Experiments find that TbPO4 (I41/amd, zircon type) has a Néel temperature of 2.2 K.
Experiments find that EuPt4Ge12 (Im-3, filled skutterudite) has a Néel temperature of 1.7 K.
Experiments find that Pr0.7Ca0.3MnO3 (perovskite, charge-ordered below 230 K) has a Néel temperature of 170 K.
Experiments find that Er (antiferromagnetic to paramagnetic transition) has a Néel temperature of 84 K.
Experiments find that CuClLa(Nb0.8Ta0.2)2O7 (P4/mmm, ordered and disordered states coexist) has a Néel temperature of 7 K.
Experiment gives CrAs (Pnma, MnP type, first-order transition to double-helical order) a Néel temperature of 270 K.
Experiment gives CePd2Si2 (zero pressure) a Néel temperature of 10 K.
Experiments find that FeF3 (crystalline, canted antiferromagnet) has a Néel temperature of 363 K.
Experiments find that RbNiCl3 has a Néel temperature of 11.2 K.
Experiment gives CeOFeAs (ordering of Ce 4f moments, zero field; Fe spin-density wave sets in at much higher temperature, for Ce) a Néel temperature of 3.7 K.
Experiments find that NdBa2Cu3O6.1 (plane Cu2 ordering (TN1)) has a Néel temperature of 430 K.
Experiments find that Sr2IrO4 (K2NiF4 type) has a Néel temperature of 240 K.
Experiments find that Cr0.94Mn0.06 (approximate) has a Néel temperature of 670 K.
Experiments find that Fe2O3 (β, approximate) has a Néel temperature of 110 K.
Experiments find that GdBa2Cu3O7 (ordering of Gd moments, superconducting compound) has a Néel temperature of 2.25 K.
Experiments find that ErBa2Cu3O6.9 (rare-earth ordering, oxygen-rich, oxygen deficiency about 0.1) has a Néel temperature of 0.6 K.